| compound | cohesive energy [kcal/mol], measured |
|---|---|
| Cd (standard enthalpy of atomisation, 298 K) | 26.7 |
| Ag (Fm-3m, fcc, sublimation enthalpy at 298 K, 298 K) | 69.12 |
| Cu (heat of sublimation at 0 K, 0 K) | 82.2 |
| Tm (heat of vaporization at 0 K, 0 K) | 55.8 |
| Rb (heat of sublimation at 0 K, 0 K) | 19.6 |
| Rh (heat of atomization at 25 C, 298 K) | 133 |
| Fe (298 K) | 99.3 |
| Nd (heat of vaporization at 0 K) | 78.5 |
| Os (heat of atomization at 298 K, 298 K) | 187 |
| U (sublimation enthalpy to monatomic gas at 298 K, 298 K) | 125 |
| Cu (heat of atomization at 25 C, 298 K) | 81.1 |
| Ni (298 K) | 102.9 |
| CdO | 148 |
| Al (heat of sublimation to atoms at 25 C, 298 K) | 78 |
| Fe (heat of sublimation at 25 C, 298 K) | 95 |
| Ba (heat of atomization at 298 K, 298 K) | 42.5 |
| Mg (heat of sublimation) | 36.5 |
| Fe (α) | 97 |
| CaBr2 | 259.9 |
| Mg (298 K) | 35 |
| Cs (enthalpy of atomization at 300 K, 300 K) | 19 |
| Tl (atomisation enthalpy at 300 K, 300 K) | 43 |
| AlP | 198 |
| Li (heat of evaporation of the metal to atoms, as used in Born-Haber cycle) | 37.07 |
| Ga (heat of atomization at 298 K, 298 K) | 69 |
| Ge (Fd-3m, diamond, heat of atomization at 25 C, 298 K) | 90 |
| PbBr2 (Pnma, PbCl2 type) | 166.3 |
| Fe (α, heat of sublimation at 25 C, 298 K) | 96.7 |
| MoB2 (derived from formation enthalpy at 298 K) | 446.1 |
| C (enthalpy of atomization at 298.15 K, 298 K) | 170.9 |
| S (heat of atomization at 298 K, 298 K) | 66 |
| CdI2 (298 K) | 126.4 |